Values from experiment

Experiments find that GdP (Fm-3m, NaCl type) has a unit cell of a = 5.723 Å. Experiment gives CaCO3 (aragonite) a unit cell of a = 4.961 Å, b = 7.967 Å, c = 5.74 Å. Experiment gives FeS (troilite) a unit cell of a = 5.958 Å, c = 11.74 Å. Experiment gives TiTe a unit cell of a = 3.842 Å, c = 6.403 Å. Experiments find that Cu0.75Ca0.25TiO3 (powder, perovskite type) has a unit cell of a = 7.393 Å. Experiment gives La2Fe1.87S5 (orthorhombic) a unit cell of a = 3.995 Å, b = 49.508 Å, c = 11.308 Å. Experiment gives NaF (fcc, 298 K) a unit cell of a = 4.623 Å. Experiment gives Al2PO4(OH)3 (augelite) a unit cell of a = 13.09 Å. Experiments find that BaNi3(OH)2(VO4)2 has a unit cell of a = 10.213 Å, b = 5.816 Å, c = 7.888 Å. Experiments find that SrCl2(H2O)6 (J1_3 type) has a unit cell of a = 7.93 Å. Experiment gives LiCo0.3Ni0.35Mn0.35O2 (R-3m, powder, layered, synthesised at 800 C) a unit cell of a = 2.86 Å, c = 14.224 Å. Experiments find that LiPaF5 (powder, tetragonal, LiUF5 type) has a unit cell of a = 14.96 Å, c = 6.58 Å. Experiments find that Pu2C3 (I-43d, cubic I-43d, in equilibrium with carbon) has a unit cell of a = 8.133 Å. Experiments find that Dy3Fe27.4Cr1.6 (Nd3(Fe,Ti)29 type) has a unit cell of a = 10.556 Å, b = 8.475 Å, c = 9.655 Å. Experiment gives Sr0.88Ca0.12(Li0.25Nb0.75)O3 (ceramic, cubic perovskite) a unit cell of a = 3.998 Å. Experiments find that LiZr2(PO4)3 (R-3c, powder, α, Nasicon type, 673 K) has a unit cell of a = 8.845 Å, c = 22.288 Å.